Experimental results

BeO (hexagonal) | experimental | unit cell a = 2.698 Å, c = 4.38 Å
Al3Ba10Ge7 (P63/mcm) | experimental | unit cell a = 9.749 Å, c = 16.47 Å
Pb3(SeO3)Cl4(H2O) (orlandiite) | experimental | unit cell c = 9.233 Å
Ba3Fe2ReO9 (P63/mmc, hexagonal BaTiO3 type) | experimental | unit cell a = 5.81 Å, c = 14.1 Å
Fe3Th7 (P63mc, D10_2) | experimental | unit cell a = 9.823 Å, c = 6.211 Å
AmP (Fm-3m, NaCl type) | experimental | unit cell a = 5.711 Å
Rb2MoO4 (powder, II, orthorhombic, Pmcn setting) | experimental | unit cell a = 6.375 Å, b = 11.112 Å, c = 8.097 Å
BaZn5 (orthorhombic) | experimental | unit cell a = 10.788 Å, b = 8.441 Å, c = 5.318 Å